| composition | Debye temperature [K], experimental |
|---|---|
| Tm (P63/mmc, hcp, diffraction, 298 K) | 155 |
| Fe (Debye fit where heat capacity is half the Dulong-Petit value, calorimetric) | 420 |